Researchers measured MgSb2O6(H2O)12 (hexagonal) and found that its density is 2.6 g/cm³.

Researchers measured CdSb (orthorhombic) and found that its density is 6.92 g/cm³.

Researchers measured Mg2Al14O23 (spinel, synthetic, MgO.3.5Al2O3) and found that its density is 3.63 g/cm³.

When Sb2S3 (stibnite) is measured, the density is 4.56 g/cm³.

Researchers measured Mo2C (cph (L'_3), 293 K) and found that its density is 9.18 g/cm³.

Researchers measured BaAl2Si2O8(H2O) (cymrite) and found that its density is 3.41 g/cm³.

When U6Ni (theoretical density) is measured, the density is 17.8 g/cm³.

When Cu2O (Pn-3m, cuprite) is measured, the density is 6.1 g/cm³.